By experiment, one obtains for Sr (determined at low temperature) a Debye temperature of 147 K.
Measurements on V3Ga (Pm-3n, A15, calorimetric, 293 K) yield a Debye temperature of 400 K.
Measurements on Nb3Sn (elastic, 200 K) yield a Debye temperature of 305 K.
Measurements on Ba8Pd3.8Ge42.2 yield a Debye temperature of 224 K.
By experiment, one obtains for Ni (elastic, 0 K) a Debye temperature of 476 K.
By experiment, one obtains for Hg (solid, from specific heat at T near half the Debye temperature, calorimetric) a Debye temperature of 100 K.
By experiment, one obtains for LaCl3 (calorimetric) a Debye temperature of 118.7 K.
Measurements on Ge (value at 0 K) yield a Debye temperature of 362 K.